Reported measurements

compound, source, density [g/cm³]
"Ba4Ga4SnSe12 (tetragonal, calculated from X-ray cell)", experimental, 5.2
Sb2S3 (orange-red precipitated modification), experimental, 4.1
"Mn2SiO4 (olivine, 298 K)", experimental, 4.1
GaTeBr, experimental, 4.8